Reported measurements

Q: What unit cell has been measured for HfO2 (monoclinic)?
A: b = 5.169 Å.

Q: What unit cell has been measured for NbSe3 (monoclinic, first setting, unique axis c along chains)?
A: a = 10.009 Å, b = 15.629 Å, c = 3.481 Å.

Q: What unit cell has been measured for SrAl3PO4SO4(OH)6 (R-3m, svanbergite, natural mineral, some Ca)?
A: a = 6.99 Å.

Q: What unit cell has been measured for YBa2Cu3O7 (ceramic, layered perovskite)?
A: a = 3.887 Å, b = 3.826 Å, c = 11.634 Å.